{"formula": "GaP", "source": "measured", "band gap [eV]": 2.2}
{"formula": "SnS (orthorhombic, indirect, optical absorption, 300 K)", "source": "measured", "band gap [eV]": 1.1}
{"formula": "InN", "source": "measured", "band gap [eV]": 0.7}
{"formula": "GaAs (F-43m, zincblende, direct, thermal gap, 300 K)", "source": "measured", "band gap [eV]": 1.4}
{"formula": "OsSi2 (β-FeSi2 type, orthorhombic, indirect, 300 K)", "source": "measured", "band gap [eV]": 1.4}
{"formula": "WO3 (n-type electrode)", "source": "measured", "band gap [eV]": 2.7}
{"formula": "CdSe (bulk (large) crystals)", "source": "measured", "band gap [eV]": 1.7}
{"formula": "Na8Pb2(Ge2S6)2 (monoclinic)", "source": "measured", "band gap [eV]": 2.4}
{"formula": "CdS (film, n-type buffer layer)", "source": "measured", "band gap [eV]": 2.5}
{"formula": "Bi2S3", "source": "measured", "band gap [eV]": 1.2}
{"formula": "ZnSe (cubic, 298 K)", "source": "measured", "band gap [eV]": 2.6}
{"formula": "AlAs (zincblende, indirect, T up to about 10 K, 10 K)", "source": "measured", "band gap [eV]": 2.2}
{"formula": "Ga0.8In0.2As", "source": "measured", "band gap [eV]": 1.1}
{"formula": "NaF (direct)", "source": "measured", "band gap [eV]": 11.5}
{"formula": "GaAs (direct, surface barrier photoresponse)", "source": "measured", "band gap [eV]": 1.4}
{"formula": "GaN (bulk)", "source": "measured", "band gap [eV]": 3.4}